formula & method & Curie-Weiss temperature [K] \\
\hline
FeO (NaCl type) & experiment & -570 \\
NdB4 (powder) & experiment & -12 \\
LaSrFe0.4Ni0.6O4 (powder, K2NiF4 type, Curie-Weiss fit above 300 K) & experiment & -1000 \\
FeSiO3 (orthoferrosilite) & experiment & 30 \\
(Cr0.925Mn0.075)2GeC & experiment & 138 \\
Bi0.5Sr0.35Pb0.15Fe0.5Cr0.25Nb0.25O3 (double perovskite) & experiment & 320 \\
Co0.03Au0.97 & experiment & -36 \\
SmNi3MnB (modified Curie-Weiss fit) & experiment & 207 \\